[lab-measured] CdSe (donor (0/+), substitutional on cation site, for Cr): defect level above the valence band = 0.64 eV
[lab-measured] GaAs (Cr3+ state, Cr2+/Cr3+ level, for Cr): defect level above the valence band = 0.79 eV
[lab-measured] Ge (acceptor, second gold level Au(2), for Au): defect level above the valence band = 0.15 eV
[lab-measured] GaAs (acceptor, Ga site, for Zn): defect level above the valence band = 0.0307 eV
[lab-measured] SiC (4H, acceptor, matched to 4.3 um infrared absorption peak, for B): defect level above the valence band = 0.29 eV
[lab-measured] ZnS (doubly charged V_Zn2-, acceptor, for Zn vacancy): defect level above the valence band = 1.1 eV
[lab-measured] ZnGeP2 (chalcopyrite, acceptor, thermal activation energy, for Se): defect level above the valence band = 0.4 eV
[lab-measured] Si (bistable pair, second configuration, for Ni-Au pair): defect level above the valence band = 0.48 eV